Task: give the experimental result for ZrC.
Answer: melting point 3840 K

Task: give the experimental result for Be2C.
Answer: melting point 2370 K

Task: give the experimental result for Li (cubic).
Answer: melting point 453.7 K

Task: give the experimental result for Mo (bcc).
Answer: melting point 2880 K